Values from experiment

Co (P63/mmc, hcp) by measurement -> saturation moment per atom 1.73 μB
Co2MnSi (L2_1) by measurement -> saturation moment per atom 1.2 μB
Fe (Im-3m, bcc, derived from measured saturation induction) by measurement -> saturation moment per atom 2.2 μB
YCo3.5Cu0.5B (at 9 T, 4.2 K) by measurement -> saturation moment per atom 0.283 μB